Reported measurements

| formula | electron mobility [m²/(V s)], experimental |
|---|---|
| GaP (lightly doped, 298 K) | 0.02 |
| Sb2Se3 (Pnma, orthorhombic, approximate value, 300 K) | 0.01 |
| Ge (Fd-3m, diamond, 77 K) | 3.6 |
| InSb (intrinsic, 300 K) | 8 |
| InP (lightly doped, 298 K) | 0.5 |
| HgSe (3.8e+17 carriers per cm³, Hall, 100 K) | 4.78 |
| HgTe (F-43m, polycrystal, 4e+17 carriers per cm³, zincblende, Hall, 293 K) | 1.97 |
| InSb (F-43m, zinc blende, approximate) | 7.7 |
| Hg0.8Cd0.2Te (n-type, low-mobility sample, 77 K) | 6.4 |
| Si (Fd-3m, diamond, intrinsic, 77 K) | 2.1 |
| InAs0.8P0.2 (300 K) | 1.2 |
| HgSe (F-43m, polycrystal, 2.2e+18 carriers per cm³, zincblende, Hall, 293 K) | 0.73 |
| Pb0.8Sn0.2Te (Fm-3m, NaCl type, 77 K) | 2.5 |
| Pb0.93Sn0.07Se (Fm-3m, NaCl type, 77 K) | 3 |
| GaN (P63mc, wurtzite, 300 K) | 0.1 |
| Cd0.22Hg0.78Te (1.7e+14 carriers per cm³, n-type, untreated, 77 K) | 3.84 |